KCrF3 was studied experimentally, and its Néel temperature equals 46 K.

As measured, Ba2MnWO6 (Fm-3m, double perovskite) is found to have a Néel temperature of 9 K.